Q: What superconducting temperature has been measured for YBa2Cu3O7 (approximate, bulk)?
A: 90 K.

Task: give the experimental result for HgBa2Ca2Cu3O8 (Hg-1223, optimally doped, nominal oxygen content).
Answer: superconducting temperature 134 K